Values from experiment

| formula | density [g/cm³], experimental |
|---|---|
| SiC (F-43m, β (3C), 293 K) | 3.2 |
| Al2O3 (hexagonal) | 4 |
| GeTe (Fm-3m, galenite, solid at the melting point, 998 K) | 6 |
| Mo2C (hexagonal close-packed) | 9.2 |
| Rb2Si4O9 (amorphous) | 2.9 |
| K2SO4 | 2.7 |
| BeO (P63mc, bromellite) | 3 |
| NiS (millerite, specific gravity of natural mineral) | 5.5 |
| HfC0.99 (Fm-3m, B1) | 13 |
| Cs3Sc(SO4)3 (293 K) | 3.6 |
| Ca5(VO4)3OH (P63/m, apatite, X-ray density) | 3.2 |
| Pu3Al | 13 |
| Rb2AgI3 (Pnma, K2AgI3 type) | 4.2 |
| Ca2SiO4(H2O) (C2SH (A)) | 2.8 |
| MoC (calculated from X-ray cell) | 9.2 |
| Mg (approximate mean of several sources) | 1.8 |
| Cr2AlC | 5.1 |
| PtAs2 (Pa-3, sperrylite, from X-ray cell) | 11 |
| InTe (423 K) | 6 |
| K2B4O5(OH)4(H2O)2 | 1.9 |
| CNBr (293 K) | 2 |
| K2NaAlF6 (Fm-3m, elpasolite, calculated from X-ray cell) | 3 |
| Mn5SiC (Cmc21, X-ray density) | 6.7 |
| Na (293 K) | 0.97 |
| SmLiO2 (P21/c, powder, δ) | 6.6 |
| Cu (specific gravity) | 8.9 |
| Fe2SiO4 (Pnma, fayalite) | 4.3 |
| Tl7Pb22As55S108 (heptasartorite, calculated from X-ray cell) | 4.9 |
| CuS (covellite, 298 K) | 4.6 |
| CsIO3 (P21/m, monoclinic) | 4.8 |
| LaBr3 | 5.1 |
| MgSiO3 (clinoenstatite, 293 K) | 3.2 |